Ga₅V₂ is a metal (E_g = 0 eV). V₃B₂ is a metal (E_g = 0 eV).